Measured properties

EuOBr (against Eu2O3, for Eu, 298 K) by measurement -> isomer shift -0.29 mm/s
W (relative to Ta metal; 181Ta in W host, for Ta) by measurement -> isomer shift -0.83 mm/s
SbSeBr (relative to CaSnO3, for Sb, 77 K) by measurement -> isomer shift -15 mm/s
Si (vs alpha-Fe; dilute Fe impurity, interstitial Fe-B pair, highly B-doped, for Fe, 298 K) by measurement -> isomer shift 0.42 mm/s
Sn3(PO4)2 (relative to grey Sn, for Sn) by measurement -> isomer shift 1.1 mm/s
Mg0.676Fe0.521Al1.773Ti0.018O4 (Fd-3m, spinel, vs room-temperature alpha-iron; Fe2+, fitted as distribution over sites, for Fe, 295 K) by measurement -> isomer shift 0.95 mm/s
Ni0.8Fe0.2 (fcc, relative to 57Co in Rh source at 4.2 K, for Fe, 4.2 K) by measurement -> isomer shift -0.1 mm/s
NpO2 (relative to NpAl2, for Np) by measurement -> isomer shift -5.6 mm/s
KFe(SO4)2 (powder, yavapaiite, relative to alpha-Fe; natural mineral, for Fe, 77 K) by measurement -> isomer shift 0.57 mm/s
FeF3 (Fd-3m, pyrochlore, relative to metallic iron at 300 K, for Fe) by measurement -> isomer shift 0.48 mm/s
Rb2FeF5 (powder, relative to iron metal at room temperature, for Fe, 300 K) by measurement -> isomer shift 0.41 mm/s
InSb (relative to Ba121mSnO3 source, for Sb, 4 K) by measurement -> isomer shift -8.7 mm/s